{"formula": "AlOOH (powder, diaspore, natural specimens, Pbnm setting)", "source": "measured", "unit cell": "a = 4.4 Å, b = 9.43 Å, c = 2.85 Å"}
{"formula": "BaCeO3 (orthorhombic Pmcn, Pmcn axis setting)", "source": "measured", "unit cell": "a = 8.79 Å, b = 6.25 Å, c = 6.23 Å"}
{"formula": "CeCO3F (bastnäsite)", "source": "measured", "unit cell": "a = 7.16 Å, c = 9.78 Å"}
{"formula": "Th2S3 (Sb2S3 type)", "source": "measured", "unit cell": "a = 10.99 Å, b = 10.85 Å, c = 3.96 Å"}
{"formula": "PbCr2Se4 (hexagonal)", "source": "measured", "unit cell": "c = 3.65 Å"}
{"formula": "BaPb0.7Bi0.3O3 (polycrystal, orthorhombic)", "source": "measured", "unit cell": "a = 6.08 Å, b = 6.1 Å, c = 8.57 Å"}
{"formula": "K3TaOF6 (powder, cubic)", "source": "measured", "unit cell": "a = 8.9 Å"}
{"formula": "Mn3Zn0.96N (Pm-3m, polycrystal, antiperovskite, paramagnetic cubic phase, 298 K)", "source": "measured", "unit cell": "a = 3.9 Å"}